Measured properties

- K3TiCl5: melting point (measured) 766 °C